composition, source, saturation moment per atom [μB]
"Gd (P63/mmc, hcp, 0 K)", measured, 7.56
"Fe (bulk, tabulated as spin moment)", measured, 2.22
"Tb3Fe27.0Cr2.0 (C2/m, powder, 298 K)", measured, 0.688
"CuCr2S4 (Fd-3m, spinel, approximate value)", measured, 0.71
MgFe2O4 (spinel), measured, 0.143
"Fe77Pd3B20 (amorphous, total moment divided by Fe atoms, 4.2 K)", measured, 1.65
"Eu8Ga16Ge30 (Pm-3n, type-I clathrate, low temperature, field of a few T)", measured, 1
ZrFe2, measured, 1.07
GdFe0.37Al1.63, measured, 2.39
Ni (at absolute zero), measured, 0.61
"Sr2CrReO6 (double perovskite, at high field of about 20 T)", measured, 0.138
NiFeVO4 (spinel), measured, 0.1